Q: What Debye temperature has been measured for Mn (limit T to 0 K, calorimetric)?
A: 409 K.